Reported measurements

compound, source, superconducting temperature [K]
PbAu2, measured, 1.18